Measured properties

Task: give the experimental result for Sr0.67Ca0.33LaMnTiO6 (rhombohedrally distorted perovskite).
Answer: magnetic order ferromagnetic